According to lab measurements, H1.89VO2.5 (298 K) has a formation enthalpy of -890.55 kJ/mol.
In the laboratory, NaBr (Fm-3m, B1, 298 K) shows a formation enthalpy of -361.4 kJ/mol.
In the laboratory, ZnS (P63mc, wurtzite, 298 K) shows a formation enthalpy of -192.63 kJ/mol.
In the laboratory, Pb(NO3)2(NH3)1 shows a formation enthalpy of -544.38 kJ/mol.
In the laboratory, Y2(SeO3)3 (298.15 K) shows a formation enthalpy of -2828 kJ/mol.
In the laboratory, SrF2 (298 K) shows a formation enthalpy of -1215 kJ/mol.
In the laboratory, CsNO3 (298 K) shows a formation enthalpy of -506 kJ/mol.
According to lab measurements, Ca2SiO4 (larnite, 298 K) has a formation enthalpy of -2307 kJ/mol.